For NpAl2, the band gap is zero.

What is the band gap of Ti3Al? It has none, as it is a metal.